By experiment, one obtains for S (orthorhombic) a standard entropy of 7.62 cal/(mol K).

Measurements on CsBr (298.15 K) yield a standard entropy of 27.1 cal/(mol K).

By experiment, one obtains for CaI2 (298.15 K) a standard entropy of 34.7 cal/(mol K).

By experiment, one obtains for Mo3Si (298 K) a standard entropy of 25.37 cal/(mol K).

By experiment, one obtains for CdCl2(NH3)4 (298 K) a standard entropy of 79 cal/(mol K).

Measurements on NaAlSi3O8 (albite, 298 K) yield a standard entropy of 50.2 cal/(mol K).

By experiment, one obtains for Fe7S8 (pyrrhotite, sulfur-rich, 298 K) a standard entropy of 116.1 cal/(mol K).

By experiment, one obtains for AlH3 (298 K) a standard entropy of 7.18 cal/(mol K).

Measurements on K2CO3 (298 K) yield a standard entropy of 35.7 cal/(mol K).

By experiment, one obtains for K2SiO3 (298 K) a standard entropy of 34.9 cal/(mol K).

By experiment, one obtains for Bi2O3 (α (bismite), 298 K) a standard entropy of 36.2 cal/(mol K).

Measurements on Fe (298 K) yield a standard entropy of 6.49 cal/(mol K).

Measurements on BaMoO4 (298 K) yield a standard entropy of 36.3 cal/(mol K).

Measurements on AuPb2 (298 K) yield a standard entropy of 41.9 cal/(mol K).

Measurements on ZrC0.96 (298.15 K) yield a standard entropy of 7.927 cal/(mol K).

Measurements on MnO (rock-salt, 298 K) yield a standard entropy of 14.3 cal/(mol K).